Reported measurements

Task: give the experimental result for InTeCl (monoclinic).
Answer: unit cell a = 7.42 Å

Task: give the experimental result for CaAl2Si2O8 (anorthite, triclinic).
Answer: unit cell a = 8.18 Å, b = 12.88 Å, c = 14.17 Å

Q: What unit cell has been measured for Ho2Ni3B6 (298 K)?
A: c = 3.47 Å.

Task: give the experimental result for Ba8Ga16Ge30 (clathrate type I, n-type, 298 K).
Answer: unit cell a = 10.78 Å

Task: give the experimental result for Mn4Y6(SiO4)6(OH)2 (P63/m, apatite).
Answer: unit cell a = 9.31 Å, c = 6.65 Å

Task: give the experimental result for Ag2In2SiSe2.94S3.06 (monoclinic).
Answer: unit cell a = 12.41 Å, b = 7.31 Å, c = 12.36 Å

Task: give the experimental result for NdFe5Ga7 (I4/mmm, ThMn12 type).
Answer: unit cell a = 8.74 Å, c = 5.1 Å

Q: What unit cell has been measured for Zr (P63/mmc, hcp)?
A: a = 3.23 Å, c = 5.15 Å.

Task: give the experimental result for LuFe11TiC (I4/mmm, ThMn12 type).
Answer: unit cell a = 8.55 Å, c = 4.78 Å

Q: What unit cell has been measured for H2O (ice (hexagonal))?
A: a = 4.48 Å, c = 7.31 Å.

Task: give the experimental result for NaCaNb2O6F (Fd-3m, pyrochlore).
Answer: unit cell a = 10.43 Å

Task: give the experimental result for KCuF3 (powder, tetragonal distorted perovskite, larger tetragonal cell, 298 K).
Answer: unit cell a = 5.86 Å, c = 7.85 Å

Task: give the experimental result for Fe20Gd3C (tetragonal).
Answer: unit cell a = 8.76 Å, c = 11.81 Å

Q: What unit cell has been measured for LiTm(SO4)2 (β, 298 K)?
A: a = 12.62 Å, b = 9.07 Å, c = 9.18 Å.

Q: What unit cell has been measured for K4Ru(CN)6(H2O)3 (monoclinic, phase I, 298 K)?
A: a = 9.3 Å, b = 16.8 Å, c = 9.3 Å.

Q: What unit cell has been measured for ZrGeTe (tetragonal)?
A: a = 3.87 Å.

Q: What unit cell has been measured for Sb2Se2.1S0.9?
A: a = 11.69 Å, b = 3.94 Å, c = 11.54 Å.

Q: What unit cell has been measured for GeS2 (II, tI12, prepared under high pressure)?
A: a = 5.48 Å, c = 9.14 Å.

Task: give the experimental result for Pb5Cl(AsO3)3 (P63, finnemanite).
Answer: unit cell a = 10.28 Å, c = 7 Å

Task: give the experimental result for NaAl(SO4)2(H2O)6 (tamarugite).
Answer: unit cell a = 7.35 Å, b = 25.22 Å, c = 6.1 Å

Q: What unit cell has been measured for PbSnS3 (orthorhombic)?
A: c = 3.79 Å.

Task: give the experimental result for Ag3Sn (P63/mmc, hcp).
Answer: unit cell a = 2.98 Å

Task: give the experimental result for Ru2B3 (hexagonal).
Answer: unit cell a = 2.9 Å, c = 12.81 Å

Q: What unit cell has been measured for InAs?
A: a = 6.05 Å.

Q: What unit cell has been measured for TlSr2CaCu2O7 (P4/mmm, tetragonal)?
A: a = 3.79 Å, c = 12.1 Å.

Task: give the experimental result for Ag2CdGeS4 (orthorhombic, Pmn2_1).
Answer: unit cell c = 6.55 Å

Task: give the experimental result for Te (hP3).
Answer: unit cell a = 4.46 Å

Task: give the experimental result for Ti3In (P63/mmc, D0_19 (Ni3Sn type), 298 K).
Answer: unit cell c = 4.78 Å

Q: What unit cell has been measured for Cu5Te3 (P6/mmm, weissite)?
A: a = 12.54 Å, c = 21.71 Å.

Task: give the experimental result for MoC (γ, hP2).
Answer: unit cell a = 2.91 Å

Task: give the experimental result for H2Se (cP12).
Answer: unit cell a = 6.02 Å

Task: give the experimental result for (LaS)1.14NbS2 (misfit layer, NbS2 sublattice of misfit compound).
Answer: unit cell a = 3.31 Å, b = 5.79 Å, c = 23.04 Å